composition	Curie-Weiss temperature (measured) [K]
FeSc2S4 (spinel)	-45